Experimental results

| compound | saturation magnetostriction [10⁻⁶], experimental |
|---|---|
| Y3Fe5O12 (Ia-3d, garnet, along [111], 78 K) | -3.6 |
| Co46.9Ni35Fe0.7P17.4 (amorphous, 298 K) | -12 |